Values from experiment

[measured] SrFeO2.9 (tetragonally distorted perovskite, low-field Fe site of two, for Fe, 4 K): hyperfine field = 29.1 T
[measured] La2Fe14B (B site, transferred field at maximum signal intensity (domain walls), for B): hyperfine field = 2.81 T
[measured] MgFe2O4 (ceramic, B site, slow-cooled, extrapolated to 0 K, for Fe, 0 K): hyperfine field = 54 T
[measured] Fe2O3 (R-3c, hematite (α), for Fe, 77 K): hyperfine field = 54.3 T